Reported measurements

| composition | electron mobility [cm²/(V s)], measured |
|---|---|
| GaSb (F-43m, zincblende, 300 K) | 2500 |
| ZnO (film, 4.4e+20 carriers per cm³, indium-doped, nanostructured film) | 6.49 |
| In0.83Ga0.17As0.38P0.62 (film, 3.4e+16 carriers per cm³, undoped n-type LPE layer, nominal composition, Hall, 77 K) | 3368 |
| SiC (6H) | 415 |
| InP (semi-insulating, lightly Fe-doped, annealed at 950 C, approximate) | 4000 |
| ZnTe (highest reported, 300 K) | 330 |
| SiC (P63mc, 6H, in the basal plane, 298 K) | 450 |
| NbO2 (low-temperature phase (distorted rutile), polaron, along a, drift, 435 K) | 0.114 |